Laboratory data

formula	ordered moment (experimental) [μB]
ErBa2Cu3O6.87 (powder, for Er, along b)	4.4
CrF3 (R-3c, for Cr, 4.2 K)	3
Fe3Al (Fe_I site with eight Fe neighbours, ordered compound, for Fe)	2.2
La2CuO4 (for Cu)	0.48
Nd2Co7B3 (P6/mmm, 6i1 site, for Co, 2 K)	0.6
PuFe2 (for Pu)	0.45
Er2Ba4Cu7O14.9 (powder, for Er, along b, 0.025 K)	3.7
HoBa2Cu3O7 (saturation, imperfect antiferromagnetism, for Ho, along a, 0.007 K)	2.8
CeAl2 (average ordered moment, modulated structure, for Ce)	0.63
CoO (Fm-3m, rock salt, for Co)	3.7
Fe0.66Ni0.34 (disordered invar alloy, for Fe, 300 K)	1.8
TbSb (NaCl type, low temperature, for Tb)	8.2
HoCoSn (Pnma, TiNiSi type, for Ho)	6
MnSO4 (CrVO4 type, for Mn)	4.8
CeTiO3 (Pnma, orthorhombic perovskite, G-type order between 80 and 116 K, for Ti, 80 to 116 K)	0.4
UPd2Al3 (hexagonal, staggered moment below the Néel temperature, for U)	0.84
CaV2O4 (for V, along [010])	1.1
NdBa2Cu3O6.35 (Cu2 site, for Cu, in the basal plane)	0.27
Nd2Fe14BH4 (P42/mnm, 4c site, for Fe, 300 K)	2.7
FeSn2 (I4/mcm, C16 (CuAl2 type), for Fe, 5 K)	1.64
UGeSe (I4/mmm, UGeTe type, for U)	0.3
CeCu2Ge2 (for Ce)	1
CoSO4 (Pnma, powder, β, non-collinear antiferromagnetic state, low temperature, for Co)	3.2
LaFe12B6 (h site, amplitude-modulated structure, for Fe, 1.5 K)	0.43
URu2Si2 (for U, along c)	0.04
TmCuSi (for Tm, along c, 2.1 K)	6.1
Mn (α, site IV, for Mn)	0.2
Fe (γ, approximate, antiferromagnetic ground state, for Fe)	0.5
TmNi2B2C (I4/mmm, powder, incommensurate sine-modulated moment, not saturated, for Tm, along c, 1.2 K)	3.74
SrMnO3 (Pm-3m, cubic perovskite, for Mn)	2.6
MnPd (P4/mmm, CuAuI type, for Mn, 298 K)	4.4
Fe0.501Ni0.499 (fcc, for Fe)	2.6